| Material | Gap (eV) |
|---|---|
| thallium bismuth sulfide | 0.4 |
| BiCuSeO | 0.8 |
| Nb3Bi | 0 |
| KPbBiSe3 | 0.58 |